Experimental results

Experiment gives PbSe (Fm-3m, rock salt, 77.4 K) an elastic constant C11 of 139.8 GPa. Experiment gives NaClO3 (cubic) an elastic constant C11 of 50.9 GPa. Experiment gives BaSO4 (barite, 298 K) an elastic constant C11 of 86.2 GPa. Experiment gives ThO2 (Fm-3m, fluorite) an elastic constant C11 of 367 GPa. Experiments find that Pb has an elastic constant C11 of 48.5 GPa. Experiment gives Re (hexagonal, 298 K) an elastic constant C11 of 618.2 GPa. Experiments find that KCl (Fm-3m, NaCl structure, at very low temperature) has an elastic constant C11 of 48.3 GPa. Experiment gives Mo (adiabatic, 500 K) an elastic constant C11 of 458 GPa. Experiment gives CaMoO4 an elastic constant C11 of 143.92 GPa. Experiment gives TlBr (300 K) an elastic constant C11 of 37.34 GPa. Experiments find that PbTe (Fm-3m, NaCl structure, 298 K) has an elastic constant C11 of 108 GPa. Experiments find that NaBr (cubic, 300 K) has an elastic constant C11 of 39.7 GPa. Experiments find that Cu (Fm-3m, fcc, adiabatic, 298 K) has an elastic constant C11 of 168.8 GPa. Experiment gives Y3Al5O12 (cubic, 298 K) an elastic constant C11 of 328.1 GPa. Experiment gives InSb (I, 600 K) an elastic constant C11 of 59.06 GPa. Experiments find that Hf (hexagonal, 298 K) has an elastic constant C11 of 188.1 GPa.